Experimental results

BaTiO3 (ceramic, approximate value, bulk conductivity, undoped, quenched from midrange oxygen activity, for O, 523 to 623 K) by measurement -> activation energy of ionic conduction 1 eV
AgI (α, high-temperature phase, 146-555 C, for Ag) by measurement -> activation energy of ionic conduction 0.05 eV